Values from experiment

As measured, NiAs (P63/mmc, NiAs type (B8)) is found to have a unit cell of a = 3.638 Å, c = 5.059 Å.